Task: give the experimental result for Ag2MoO4 (298 K).
Answer: standard entropy 51 cal/(mol K)

Q: What standard entropy has been measured for NH4NO3 (ammonia-niter, 298 K)?
A: 36.11 cal/(mol K).

Q: What standard entropy has been measured for ZrN (S(298.15 K) - S(0 K), zero-point entropy not included, 298.15 K)?
A: 9.29 cal/(mol K).

Task: give the experimental result for ZnSO4(H2O)6 (298 K).
Answer: standard entropy 86.8 cal/(mol K)